Reported measurements

- Cu (Fm-3m, fcc): shear modulus (lab-measured) 45 GPa
- SiO2 (amorphous, 293 K): shear modulus (lab-measured) 33 GPa
- Ti (approximate engineering value): shear modulus (lab-measured) 41 GPa
- SiO2 (α-quartz, Voigt-Reuss-Hill average, 298 K): shear modulus (lab-measured) 44.3 GPa
- NaI (polycrystal, cubic, 293 K): shear modulus (lab-measured) 8.5 GPa
- Ca2.79Fe1.54Mg0.09Al0.59Si3O12 (garnet, 298 K): shear modulus (lab-measured) 92.7 GPa
- SrF2 (Fm-3m, fluorite, Hill average of single-crystal constants, 298 K): shear modulus (lab-measured) 34.95 GPa
- Rb (bcc): shear modulus (lab-measured) 1 GPa
- Ni (cold drawn): shear modulus (lab-measured) 79.3 GPa
- Cu: shear modulus (lab-measured) 47.5 GPa
- Mo: shear modulus (lab-measured) 131 GPa
- Zr (hcp): shear modulus (lab-measured) 36.4 GPa
- La: shear modulus (lab-measured) 14.71 GPa
- Zn4Si2O7(OH)2(H2O) (hemimorphite, Hill average from measured single-crystal moduli, 298 K): shear modulus (lab-measured) 27 GPa
- RbBr (Fm-3m, rock salt, Hill average of measured single-crystal constants, 300 K): shear modulus (lab-measured) 6.46 GPa
- WC (δ-WC, hexagonal): shear modulus (lab-measured) 274 GPa
- Fe2Si2O6 (ferrosilite): shear modulus (lab-measured) 54 GPa
- Ta: shear modulus (lab-measured) 69 GPa
- Lu (P63/mmc, hcp, 300 K): shear modulus (lab-measured) 27.1 GPa
- Ni: shear modulus (lab-measured) 68.65 GPa
- Au: shear modulus (lab-measured) 30.4 GPa
- Zn: shear modulus (lab-measured) 40 GPa
- Cu (polycrystal, annealed, 298 K): shear modulus (lab-measured) 44.1 GPa
- Pd (polycrystal, averaged literature data, extrapolated to 0 K with empirical linear temperature law, 0 K): shear modulus (lab-measured) 50.99 GPa